Values from experiment

Experiments find that Nb0.55Ti0.45 (bcc, maximum of alloy system, at about 30 wt% Ti) has a superconducting temperature of 9.6 K.
Experiments find that Ti has a superconducting temperature of 0.39 K.
Experiments find that Mo (film, ion-sputtered thin film, enhanced over bulk) has a superconducting temperature of 7.2 K.
Experiment gives In0.8Sb0.2 (amorphous) a superconducting temperature of 5.6 K.